{"formula": "HAuBr4(H2O)5 (298 K)", "source": "lab-measured", "formation enthalpy [kJ/mol]": -1668}
{"formula": "C (diamond, relative to graphite, 298.15 K)", "source": "lab-measured", "formation enthalpy [kJ/mol]": 1.897}
{"formula": "Al2Si4O10(OH)2 (pyrophyllite, 298.15 K)", "source": "lab-measured", "formation enthalpy [kJ/mol]": -5640}
{"formula": "Al2Se3 (hexagonal, 298.15 K)", "source": "lab-measured", "formation enthalpy [kJ/mol]": -567}
{"formula": "CoSi2 (cubic, 298 K)", "source": "lab-measured", "formation enthalpy [kJ/mol]": -98.7}
{"formula": "B2O3 (crystalline, 298 K)", "source": "lab-measured", "formation enthalpy [kJ/mol]": -1272.8}
{"formula": "PbO (red tetragonal)", "source": "lab-measured", "formation enthalpy [kJ/mol]": -219.1}
{"formula": "CaI2(NH3)6", "source": "lab-measured", "formation enthalpy [kJ/mol]": -1210}
{"formula": "(NH4)2S5 (298 K)", "source": "lab-measured", "formation enthalpy [kJ/mol]": -274}
{"formula": "PdBr2 (from solid Pd and liquid Br2, 298 K)", "source": "lab-measured", "formation enthalpy [kJ/mol]": -124}
{"formula": "ZrN (298 K)", "source": "lab-measured", "formation enthalpy [kJ/mol]": -365.5}
{"formula": "KMg3(AlSi3O10)(OH)2 (phlogopite, 298.15 K)", "source": "lab-measured", "formation enthalpy [kJ/mol]": -6246.1}
{"formula": "MgSiO3 (akimotoite, 298 K)", "source": "lab-measured", "formation enthalpy [kJ/mol]": -1509}
{"formula": "BaAl2O4", "source": "lab-measured", "formation enthalpy [kJ/mol]": -2326}
{"formula": "Na2TeO4 (298 K)", "source": "lab-measured", "formation enthalpy [kJ/mol]": -1270.7}
{"formula": "Na2CrO4", "source": "lab-measured", "formation enthalpy [kJ/mol]": -1360.2}
{"formula": "Bi2O3 (monoclinic, 298 K)", "source": "lab-measured", "formation enthalpy [kJ/mol]": -574}
{"formula": "LiCl (298 K)", "source": "lab-measured", "formation enthalpy [kJ/mol]": -402}
{"formula": "KHSO4 (α, orthorhombic)", "source": "lab-measured", "formation enthalpy [kJ/mol]": -1161}
{"formula": "H2SiO3 (298 K)", "source": "lab-measured", "formation enthalpy [kJ/mol]": -1189.5}
{"formula": "Ag2S (α, 298 K)", "source": "lab-measured", "formation enthalpy [kJ/mol]": -31.31}
{"formula": "TiO2", "source": "lab-measured", "formation enthalpy [kJ/mol]": -945.4}
{"formula": "As2O5 (P212121, orthorhombic, 298.15 K)", "source": "lab-measured", "formation enthalpy [kJ/mol]": -924.9}
{"formula": "Be(OH)2 (tetragonal)", "source": "lab-measured", "formation enthalpy [kJ/mol]": -903}